Laboratory data

composition & method & quadrupole splitting [mm/s] \\
\hline
K2FeC60 (first signal, Fe0-like, assumed composition, Fe3+ starting salt, for Fe) & experiment & 0.71 \\